Reported measurements

Q: What density has been measured for SrF2 (4 K)?
A: 4.32 g/cm³.

Q: What density has been measured for PtBr2?
A: 6.659 g/cm³.

Task: give the experimental result for V2GaC (P63/mmc, theoretical density from lattice parameters).
Answer: density 6.39 g/cm³

Q: What density has been measured for K4MnCl6 (R-3c, K4CdCl6 type, 293 K)?
A: 2.31 g/cm³.

Q: What density has been measured for SiO2 (amorphous, fused quartz, specific gravity)?
A: 2.21 g/cm³.

Q: What density has been measured for HoFeO3 (Pnma, orthorhombic perovskite)?
A: 7.96 g/cm³.

Q: What density has been measured for CaCl2 (Pnnm, hydrophilite)?
A: 2.175 g/cm³.

Q: What density has been measured for SmFeO3 (Pnma, X-ray density)?
A: 7.239 g/cm³.